As measured, Sn (tetragonal) is found to have a heat capacity of 27.8 J/(mol K).
PbCO3 was studied experimentally, and its heat capacity equals 87 J/(mol K).